Ce2O3 has a band gap of approximately 2.4 eV. Eu2CuO4 is characterized by a band gap of approximately 1.7 eV.